| formula | Young's modulus [GPa], lab-measured |
|---|---|
| MoBe12 (polycrystal, pressed, 97.7% dense, 1643 K) | 82.87 |
| Ti (polycrystal, polycrystalline average) | 110 |
| SiC (bulk material, 1773 K) | 280 |
| SrO (Hill average of single-crystal elastic constants, 240 K) | 146.9 |
| ZnS (multispectral grade, hot isostatically pressed) | 73.8 |
| Mn (complex cubic) | 200 |
| (ZrO2)0.97(Y2O3)0.03 (ceramic, tetragonal, dynamic modulus, TZP ceramic 2, 298 K) | 209 |
| MgO (crystal with (100) cleavage plane) | 250 |
| Ni (fcc, derived from single-crystal elastic constants, along [531]) | 182.9 |
| GaSb (polycrystal, 298 K) | 85 |
| Al2O3 (α, whisker, along whisker axis) | 434 |
| Si3N4 (ceramic, hot pressed, 293 K) | 311 |
| Al (polycrystal, hard-drawn) | 68 |
| ZrSiO4 (298 K) | 195 |
| Si3N4 (ceramic, hot-pressed, 298 K) | 290 |
| Bi (298 K) | 31.6 |
| Al18B4O33 (orthorhombic, whisker, along its axis) | 400 |
| NaClO3 (cubic, along [100]) | 45 |
| Ni (99.98% pure, annealed, 294 K) | 207 |
| Sm2O3 (Ia-3, cubic, Mn2O3 type) | 183 |
| Mo (fiber) | 290 |
| SiC (average value) | 400 |
| AlB12 (ceramic, hot pressed, minor Al2O3 and Ta2O5 phases, 1-2% porosity) | 393 |
| Mg3Si2O5(OH)4 (chrysotile, asbestos fibres, tensile, along fibre axis) | 160 |
| Ta (polycrystal, commercially pure) | 200 |
| Al (fcc, average) | 68.9 |
| TiO2 (ceramic, pore-free) | 284.2 |
| SiC (sample density 3.128 g/cm3, 298 K) | 401 |
| Ti2AlC (polycrystal, 298 K) | 277.6 |
| Si (literature value listed for (111) silicon) | 180 |
| SiC (structural material, density 3 g/cm3) | 393 |
| Y2O3 (film, about 500 nm film on ZnS, deposited at -80 V bias) | 110 |